Laboratory data

Mo (annealed, approximate guide value) was studied experimentally, and its Vickers hardness equals 190 kgf/mm². HgS (hypercinnabar, 25 g load) was studied experimentally, and its Vickers hardness equals 51.5 kgf/mm². Y3Al5O12 (ceramic) was studied experimentally, and its Vickers hardness equals 1400 kgf/mm². As measured, B4C (ceramic, indicative value) is found to have a Vickers hardness of 2700 kgf/mm². As measured, NbC (Fm-3m, NaCl type) is found to have a Vickers hardness of 2050 kgf/mm². As measured, Mo2C (cph (L'_3), 100 g load) is found to have a Vickers hardness of 1630 kgf/mm². Si3N4 was studied experimentally, and its Vickers hardness equals 3300 kgf/mm². Al0.3CoCrFeNi (polycrystal, fcc, as-built by direct laser deposition) was studied experimentally, and its Vickers hardness equals 170 kgf/mm².